Experimental results

formula, source, magnetic order
"Cr (bulk, incommensurate spin density wave)", experimental, antiferromagnetic
Ba2MnReO6 (B-site ordered perovskite), experimental, ferrimagnetic